Experimental results

## Au (at 633 nm)
Measured results
extinction coefficient: 3.2

## CdTe (at 488 nm, 298 K)
Measured results
extinction coefficient: 0.5

## Cu (at 1000 nm)
Measured results
extinction coefficient: 6.93

## GaP (at 82.6 nm)
Measured results
extinction coefficient: 0.628

## Ni (at 10600 nm)
Measured results
extinction coefficient: 39.4

## Au (film, at 617 nm)
Measured results
extinction coefficient: 3.272

## CrN (film, at 800 nm, carlsbergite)
Measured results
extinction coefficient: 1.623

## Co (at 563.5 nm, along c)
Measured results
extinction coefficient: 3.7

## InP (at 746.9 nm, 524 K)
Measured results
extinction coefficient: 0.35079

## Ni (at 435.8 nm)
Measured results
extinction coefficient: 2.56

## Se (at 690 nm, along c)
Measured results
extinction coefficient: 0.0347

## CdS (film, at 633 nm, evaporated, includes scattering loss)
Measured results
extinction coefficient: 0.0017

## Ge (at 826.6 nm)
Measured results
extinction coefficient: 0.298

## TiO2 (film, at 600 nm)
Measured results
extinction coefficient: 0.03

## Cu (at 650 nm)
Measured results
extinction coefficient: 3.9104

## SiO2 (amorphous, at 65.26 nm, glass)
Measured results
extinction coefficient: 0.645